formula	melting point (measured) [K]
CoSb3 (Im-3, cubic)	1131
Cu2HgSnTe4	743
Se	494
Au (film, electrodeposited)	1336